Another example is ZnBi2O6, with a bandgap of 1.8 eV.

Bi6Tl3 is a metal, with no bandgap.